formula, source, core-level binding energy [eV]
"LiF (F 1s, in surface layer on cycled TiSnSb electrode, C 1s at 285.0 eV, for F)", measured, 685
"KF (2p3/2, for K)", measured, 294
"S (2p, for S)", measured, 164.25
"AlN (2p, for Al)", measured, 74.6
"Pt (Pt 4f7/2, for Pt)", measured, 71.4
"Y (2p1/2, for Y)", measured, 2155
"Si (Si 2p, for Si)", measured, 99.6
"Lu (4d3/2, for Lu)", measured, 206.2
"La (5p3/2, for La)", measured, 16.9
"AlF1.7(OH)1.3(H2O)1 (powder, pyrochlore, O 1s, main component, charge reference C 1s 285 eV, for O)", measured, 532.8
"TaC0.79 (disordered, 4f7/2, for Ta)", measured, 23.27
"CaF2 (Fm-3m, fluorite, 3p, charging and energy reference uncertain, for Ca)", measured, 33.4
"AlF3 (powder, β, F 1s, main species, referenced to Au 4f7/2 at 84 eV, for F)", measured, 688.2
"La0.90Sr0.10CrO3 (2p3/2, Cr3+ component, C 1s at 284.8 eV, for Cr)", measured, 575.8
"Cr (2p3/2, for Cr)", measured, 574.3
"KF (2p1/2, for K)", measured, 296.7
"Li2CO3 (film, 1s, component of mixed surface layer on Li, LiFSI electrolyte, for O)", measured, 533.4
"Si (2p, clean (100) substrate, for Si)", measured, 99.1
"TiO2 (P42/mnm, rutile, 2p1/2, natural V-bearing rutile, untreated, for Ti)", measured, 464.3
"Na2S2 (S 2p3/2, discharge product in carbon-sulfur cathode, for S)", measured, 162.1
"BaCO3 (powder, 3d5/2, for Ba)", measured, 779.6
"C (amorphous, film, 1s, for C)", measured, 285.3
"Co3O4 (2p3/2, for Co)", measured, 780.2
"K2Cr2O7 (2p3/2, for Cr)", measured, 580.1